Values from experiment

- NaAlSi3O8 (P-1, at 589 nm, albite, greatest principal value): refractive index (measured) 1.538
- Mg2CO3(OH)2(H2O)3 (at 589 nm, artinite, greatest principal value): refractive index (measured) 1.556
- CaAl2Si3O10(H2O)3 (at 589 nm, scolecite, natural crystal, Brazil, least principal value): refractive index (measured) 1.512
- Mg6Cr2(OH)16CO3(H2O)4 (barbertonite, single tabulated value): refractive index (measured) 1.557
- K2Co(SO4)2(H2O)6 (at 589 nm, least principal value): refractive index (measured) 1.4807
- TiO2 (Pbca, at 589 nm, brookite, greatest principal value): refractive index (measured) 2.7091
- Fe3(OH)2(Si2O5)2 (at 589 nm, greatest principal value): refractive index (measured) 1.618
- K3Fe(CN)6 (monoclinic): refractive index (measured) 1.569
- Rb2Mg(SO4)2(H2O)6 (at 718 nm, greatest principal value): refractive index (measured) 1.4745
- Mg6Cr2(OH)16CO3(H2O)4 (at 589 nm, stichtite, mean index): refractive index (measured) 1.53
- SiC (at 589 nm, α, hexagonal, least principal value): refractive index (measured) 2.65
- LiNbO3 (at 1600 nm, along c, 298 K): refractive index (measured) 2.1351
- Ca2SiO4 (P21/c, at 589 nm, β (larnite), natural, least principal value): refractive index (measured) 1.707
- CaO (at 589 nm, cubic, 298 K): refractive index (measured) 1.8396
- Ba(OH)2(H2O)8 (C2/c, at 589 nm, monoclinic, least principal value): refractive index (measured) 1.471
- Rb2Co(SO4)2(H2O)6 (at 718 nm, greatest principal value): refractive index (measured) 1.4969
- GaN (P63mc, wurtzite): refractive index (measured) 2.5
- HgS (at 3390 nm, trigonal, class 32, along c): refractive index (measured) 2.9
- NH4Nd(SO4)2(H2O)4 (n_x of biaxial crystal, least principal value): refractive index (measured) 1.529
- Ca12Al14O33 (at 589 nm, α (mayenite), cubic): refractive index (measured) 1.608
- LiInS2 (at 1400 nm, as-grown, middle principal value): refractive index (measured) 2.1508
- SiO2 (at 589 nm, chalcedony, mean over optical directions): refractive index (measured) 1.54
- Al2O3 (R-3c, corundum, red light, along c): refractive index (measured) 1.7592
- Tl2Cu(SO4)2(H2O)6 (at 589 nm, greatest principal value): refractive index (measured) 1.619
- Na2Ca8(SiO3)3Si2O7(OH)6(H2O)8 (at 589 nm, jennite, least principal value): refractive index (measured) 1.552
- MgCO3(H2O)5 (at 589 nm, least principal value): refractive index (measured) 1.456
- Pt(NH3)2(NO2)Cl (isomer with NH3 trans to NH3, middle principal value): refractive index (measured) 1.786
- Ca0.75Fe1.35Mg0.78Mn0.12Al2Si3O12 (Ia-3d, at 589 nm, garnet, natural garnet, composition from end-member percentages): refractive index (measured) 1.782
- SrSO4 (at 589 nm, celestite, anisotropic crystal): refractive index (measured) 1.62
- CaZrSi2O7 (at 589 nm, gittinsite): refractive index (measured) 1.736
- CaAl4O7 (at 589 nm, monoclinic, middle principal value): refractive index (measured) 1.6184
- Al2Si2O5(OH)4 (at 589 nm, kaolinite, least principal value): refractive index (measured) 1.561